Experimental results

formula & method & refractive index \\
\hline
KFe(SO4)2(H2O)12 (at 431 nm, alum, relative to air, 280 to 284 K) & experiment & 1.4961 \\
Na3Mg(PO4)(CO3) (at 589 nm, bradleyite) & experiment & 1.546 \\
Pt(NH3)2Cl2 (isomer with NH3 trans to Cl, greatest principal value) & experiment & 1.812 \\
SiO2 (at 589 nm, 4-coordinate polymorph) & experiment & 1.547 \\
NiSiF6(H2O)6 (at 656 nm, along c) & experiment & 1.4036 \\
CoSi2 (Fm-3m, at 620 nm, fluorite) & experiment & 3.024 \\
SiO2 (amorphous, at 700 nm, silica fiber) & experiment & 1.455 \\
ZrO2 (P21/c, at 589 nm, baddeleyite) & experiment & 2.19 \\